Measured properties

According to lab measurements, YN (Fm-3m, B1) has a density of 5.89 g/cm³.
According to lab measurements, Bi2Sr2CaCu2O8 has a density of 6.4 g/cm³.
In the laboratory, CoAs2 (Co-safflorite, deformed marcasite, 299 K) shows a density of 7.479 g/cm³.
In the laboratory, USi (theoretical density) shows a density of 10.4 g/cm³.
In the laboratory, NH4NiCl3(H2O)6 (monoclinic, 298 K) shows a density of 1.654 g/cm³.
According to lab measurements, Ir (fcc, 293 K) has a density of 22.5 g/cm³.
According to lab measurements, Pd3Pb2Se2 has a density of 10.1 g/cm³.
According to lab measurements, TiB2 (P6/mmm, AlB2 type (C32), calculated from lattice constants) has a density of 4.52 g/cm³.
According to lab measurements, Ba2B5O9Cl (Eu-doped) has a density of 3.75 g/cm³.
According to lab measurements, Rb3AgGe4Se10(H2O)2 (tetragonal, X-ray density) has a density of 4.009 g/cm³.
In the laboratory, MnSiO3 (rhodonite) shows a density of 3.7 g/cm³.
In the laboratory, Na3(NO3)(SO4)(H2O) (P21/m, darapskite) shows a density of 2.202 g/cm³.